{"formula": "Y3Fe5O12 (film, garnet, single-crystal film)", "source": "measured", "Curie temperature [K]": 560}
{"formula": "La0.3Eu0.2Ca0.3Sr0.2MnO3 (Pnma, ceramic, orthorhombic perovskite, charge-ordered sample)", "source": "measured", "Curie temperature [K]": 75}
{"formula": "Fe3O4 (Fd-3m, spinel, ferrimagnetic ordering temperature)", "source": "measured", "Curie temperature [K]": 848}
{"formula": "La0.67Ca0.33MnO3 (film, thick film on LaAlO3, sintered 1400 C in air, 1 T field)", "source": "measured", "Curie temperature [K]": 252}
{"formula": "Fe0.131Pt0.869", "source": "measured", "Curie temperature [K]": 198}
{"formula": "Co2MnSi (L21)", "source": "measured", "Curie temperature [K]": 985}
{"formula": "Y3Fe5O12 (Ia-3d, garnet)", "source": "measured", "Curie temperature [K]": 545}
{"formula": "Rh2MnGe (L21)", "source": "measured", "Curie temperature [K]": 450}
{"formula": "CuFe2O4 (inverse spinel)", "source": "measured", "Curie temperature [K]": 726}
{"formula": "Mn5SiC", "source": "measured", "Curie temperature [K]": 284}
{"formula": "CuNMn3 (first order tetragonal-cubic transition)", "source": "measured", "Curie temperature [K]": 143}
{"formula": "Fe5C2 (χ (Hägg carbide), monoclinic)", "source": "measured", "Curie temperature [K]": 520}
{"formula": "Fe6(OH)10O2CO3(H2O)3 (green rust, x = 2/3, ferrimagnetic ordering, synthetic)", "source": "measured", "Curie temperature [K]": 20}
{"formula": "Co3Sn2S2 (shandite)", "source": "measured", "Curie temperature [K]": 175}
{"formula": "Fe3Se4", "source": "measured", "Curie temperature [K]": 320}
{"formula": "Gd (P63/mmc, hcp)", "source": "measured", "Curie temperature [K]": 292.5}